Reported measurements

UO2.1 (in vacuum, for O, 773 to 1073 K) was studied experimentally, and its activation energy of diffusion equals 89.9 kJ/mol.

Zn (for Ni, in the basal plane, 563 to 663 K) was studied experimentally, and its activation energy of diffusion equals 121 kJ/mol.

As measured, Pb (self-diffusion, for Pb) is found to have an activation energy of diffusion of 109 kJ/mol.

As measured, Co0.7Ni0.3 (polycrystal, paramagnetic region, for Co, 1323 to 1523 K) is found to have an activation energy of diffusion of 280.5 kJ/mol.

Fe0.247Ni0.753 (polycrystal, for Ni, 1258 to 1578 K) was studied experimentally, and its activation energy of diffusion equals 307.3 kJ/mol.

As measured, Zn (for Au, 588 to 688 K) is found to have an activation energy of diffusion of 124.47 kJ/mol.

As measured, FeAl (Pm-3m, B2, approximate composition, for Zn) is found to have an activation energy of diffusion of 251 kJ/mol.

As measured, FeO1.103 (for Fe) is found to have an activation energy of diffusion of 124.35 kJ/mol.

Fe (Fm-3m, fcc, for H) was studied experimentally, and its activation energy of diffusion equals 43 kJ/mol.

Nb (for Nb, 1151 to 2668 K) was studied experimentally, and its activation energy of diffusion equals 401.9 kJ/mol.

Fe (Im-3m, α, for Fe, 1081 to 1157 K) was studied experimentally, and its activation energy of diffusion equals 239 kJ/mol.

Co (for Mn, 1424 to 1519 K) was studied experimentally, and its activation energy of diffusion equals 218 kJ/mol.

Au0.495Cd0.505 (for Au, 713 to 823 K) was studied experimentally, and its activation energy of diffusion equals 109.7 kJ/mol.

As measured, Th (polycrystal, β, for Fe, 1613 to 1898 K) is found to have an activation energy of diffusion of 71.6 kJ/mol.

As measured, Zr (polycrystal, α, for Ta, 973 to 1073 K) is found to have an activation energy of diffusion of 293.1 kJ/mol.

As measured, V0.02Zr0.98 (polycrystal, for V, 1166 to 1480 K) is found to have an activation energy of diffusion of 94.15 kJ/mol.

As measured, Ni (chemical interdiffusion, 0-0.17 at% Al, for Al, 1073 to 1243 K) is found to have an activation energy of diffusion of 250 kJ/mol.

Zr (Im-3m, β (A2, cI2), for Zr, 1167 to 1476 K) was studied experimentally, and its activation energy of diffusion equals 105.3 kJ/mol.

Si (for Cr, 1200 to 1500 K) was studied experimentally, and its activation energy of diffusion equals 96.5 kJ/mol.

NaCl (for Co, 880 to 1030 K) was studied experimentally, and its activation energy of diffusion equals 106 kJ/mol.

Fe (α, for N) was studied experimentally, and its activation energy of diffusion equals 78.73 kJ/mol.

Fe0.816Mn0.184 (for Mn, 1263 to 1513 K) was studied experimentally, and its activation energy of diffusion equals 261.7 kJ/mol.

Cu (for Sb) was studied experimentally, and its activation energy of diffusion equals 176 kJ/mol.

As measured, Zr (Im-3m, polycrystal, β, for Fe, 1176 to 1886 K) is found to have an activation energy of diffusion of 108 kJ/mol.